Measured properties

compound, source, vacancy migration energy [eV]
"NaCl (anion vacancy, migration enthalpy, for Cl)", measured, 0.85